Reported measurements

## GaAs (film, 3.4e+14 carriers per cm³, n-type epitaxial layer, carrier density at 300 K, Hall, 77 K)
Measured results
electron mobility: 83000 cm²/(V s)

## PbTe (1.1e+18 carriers per cm³, n-type, 300 K)
Measured results
electron mobility: 1730 cm²/(V s)

## Bi2Se3 (2.1e+19 carriers per cm³, tetradymite-type, n-type, in the basal plane, Hall, 300 K)
Measured results
electron mobility: 809 cm²/(V s)

## ZnO (film, 2.1e+20 carriers per cm³, Hf-doped, 1.7 at.%, deposited at 220 C)
Measured results
electron mobility: 17 cm²/(V s)

## CuInS2 (3e+16 carriers per cm³, n-type, annealed under minimum S)
Measured results
electron mobility: 200 cm²/(V s)

## ZnS (undoped, 300 K)
Measured results
electron mobility: 165 cm²/(V s)

## CdS
Measured results
electron mobility: 150 cm²/(V s)

## Te (298 K)
Measured results
electron mobility: 1180 cm²/(V s)

## In2O3 (film, 9e+20 carriers per cm³, Sn-doped, spray-deposited, Hall)
Measured results
electron mobility: 40 cm²/(V s)

## Ge (conductivity below 1 S/cm at 300 K, Hall, 300 K)
Measured results
electron mobility: 4200 cm²/(V s)

## CdIn2S4 (n-type, Hall, 300 K)
Measured results
electron mobility: 200 cm²/(V s)

## C (Fd-3m, diamond, natural diamond)
Measured results
electron mobility: 1900 cm²/(V s)

## GaAs (film, 1.6e+14 carriers per cm³, n-type, high-purity epitaxial layer, before irradiation, Hall, 300 K)
Measured results
electron mobility: 7690 cm²/(V s)

## Hg0.74Cd0.26Te (film, 1.3e+15 carriers per cm³, n-type layer grown on GaAs substrate, Hall, 77 K)
Measured results
electron mobility: 62738 cm²/(V s)

## CdTe (purest available material, drift, 300 K)
Measured results
electron mobility: 1050 cm²/(V s)

## GaAs (film, 4.1e+15 carriers per cm³, n-type, unintentionally doped, (111) epitaxial 50 um film on Verneuil spinel, Hall)
Measured results
electron mobility: 3820 cm²/(V s)

## Al0.75Ga0.25N (film, 8.1e+18 carriers per cm³, n-type, Si-doped)
Measured results
electron mobility: 23.3 cm²/(V s)

## CdSe (hexagonal (α))
Measured results
electron mobility: 650 cm²/(V s)

## Mg2Sn0.685Si0.3Sb0.015 (polycrystal, 2.2e+20 carriers per cm³, n-type, Sb-doped, hot-pressed, Hall)
Measured results
electron mobility: 59.3 cm²/(V s)

## Bi2(Te0.93Se0.07)3 (4.2e+19 carriers per cm³, n-type, zone-melted, 300 K)
Measured results
electron mobility: 147 cm²/(V s)

## SiC (P63mc, 4H, doping 1e16 cm-3)
Measured results
electron mobility: 1000 cm²/(V s)

## Cd4Sb3 (β)
Measured results
electron mobility: 1000 cm²/(V s)

## Al0.4Ga0.6As (film, MBE, Si-doped 1e18 cm-3, approximate, Hall, 298 K)
Measured results
electron mobility: 220 cm²/(V s)

## GaAs (Si-diffused surface layer, compensated, annealed 850 C 300 s, sheet density 9.3e13 cm-2, Hall)
Measured results
electron mobility: 1119 cm²/(V s)